- V3O5 (semiconducting low-temperature phase, 296 K): electronic permittivity (measured) 3.3
- CuInSe2 (along c): electronic permittivity (measured) 8.5
- BaTiO3 (n^2 extrapolated to infinite wavelength, in the basal plane, 298 K): electronic permittivity (measured) 5.3
- RbI (Fm-3m, NaCl type): electronic permittivity (measured) 2.6
- TiO2 (I41/amd, at 600 nm, anatase): electronic permittivity (measured) 6.2
- Ho2O3 (film, optical region, evaporated thin film): electronic permittivity (measured) 3.6
- GaN (P63mc, wurtzite): electronic permittivity (measured) 5.5
- GaAs (F-43m, zincblende, 4 K): electronic permittivity (measured) 11